In the laboratory, Sb2O3 (at 500 nm, thin-film databook value) shows a refractive index of 2.1.